Values from experiment

composition & method & thermal conductivity [W/(m K)] \\
\hline
UO2 (Fm-3m, fluorite) & experiment & 10.04 \\
Cd (polycrystal, redistilled, cast, 103 K) & experiment & 100.6 \\
Fe (Im-3m, bcc, 293 K) & experiment & 74.9 \\
Si3N4 (ceramic, hot-pressed with 1% MgO, typical value, 773 K) & experiment & 21 \\
Mg2SiO4 (forsterite, along a, 300 K) & experiment & 5.84 \\
W (673 K) & experiment & 132.6 \\
Yb0.12Y2.88Al5O12 (151 K) & experiment & 15.5 \\
Pt (160 K) & experiment & 70.43 \\
Mg (673 K) & experiment & 148 \\
W (2300 K) & experiment & 105 \\
Be2C (293 K) & experiment & 26 \\
Ta (373 K) & experiment & 54 \\
C (Fd-3m, diamond, type IIa natural, approximate, 293 K) & experiment & 2100 \\
Ag (99.9% pure, 293 K) & experiment & 406 \\
Cu0.53Ni0.47 (constantan, 55/45 by weight, 200 K) & experiment & 19 \\
S (rhombic, 173 K) & experiment & 0.415 \\
ThO2 (400 K) & experiment & 10.2 \\
Pd (highest-purity specimen, 500 K) & experiment & 80 \\
Cu0.669Mn0.331 (293 K) & experiment & 12.793 \\
AlN (ceramic, commercial substrate, grade C) & experiment & 170 \\
SiO2 (amorphous, vitreous silica, 300 K) & experiment & 1.34 \\
Al2O3 (ceramic, 99.9% purity) & experiment & 38 \\
Nb (298 K) & experiment & 52.1 \\
KCa4Si8O20F(H2O)8 (apophyllite, 298 K) & experiment & 1.38 \\
TiC (ceramic, cubic) & experiment & 33 \\
MgO (ceramic, brick, density 3500 kg/m3, 1473.15 K) & experiment & 5.234 \\
MgO (ceramic, 373 K) & experiment & 39 \\
Cu (at 0 or 20 C) & experiment & 393 \\
Gd (273 to 373 K) & experiment & 8.8 \\
N2 (solid, 5 K) & experiment & 5 \\
La2Hf2O7 (1273 K) & experiment & 1.34 \\
InAs & experiment & 35 \\